Reported measurements

In the laboratory, Co79Al10W11 (Pm-3m, L12, Hill average of measured single-crystal constants, 5 K) shows a shear modulus of 101 GPa.
In the laboratory, Mg3Al2(SiO4)3 (Ia-3d, pyrope garnet) shows a shear modulus of 89.6 GPa.
In the laboratory, Fe2O3 (R-3c, hematite, sample density 5.007 g/cm3) shows a shear modulus of 80.92 GPa.
In the laboratory, SiC (macroscopically isotropic) shows a shear modulus of 184.83 GPa.
According to lab measurements, Al (average value, isotropic, 298 K) has a shear modulus of 25 GPa.
According to lab measurements, Ag (average value, isotropic, 298 K) has a shear modulus of 27 GPa.
According to lab measurements, Ti2AlN (211 MAX phase) has a shear modulus of 120 GPa.
In the laboratory, Au (Fm-3m, fcc) shows a shear modulus of 27 GPa.
In the laboratory, GaSb (isotropic average) shows a shear modulus of 34.2 GPa.
According to lab measurements, Ag (along [100]) has a shear modulus of 43.64 GPa.
In the laboratory, CaTiO3 (perovskite) shows a shear modulus of 104 GPa.
In the laboratory, Zn (maximum over directions, in the basal plane) shows a shear modulus of 48.74 GPa.